Values from experiment

Fe2(SO4)3 by measurement -> Curie-Weiss temperature -79.5 K
MnS by measurement -> Curie-Weiss temperature -530 K
EuAl4 by measurement -> Curie-Weiss temperature 13 K
K2NaPdF6 by measurement -> Curie-Weiss temperature -8 K
NdNiSn (Pnma, TiNiSi type) by measurement -> Curie-Weiss temperature -4 K
CeSi1.83 (I41/amd, α-ThSi2 type) by measurement -> Curie-Weiss temperature -70 K
ErAl2 (Fd-3m, C15) by measurement -> Curie-Weiss temperature 16 K
HoAlO3 (powder, Curie-Weiss fit, 350 to 650 K) by measurement -> Curie-Weiss temperature -44 K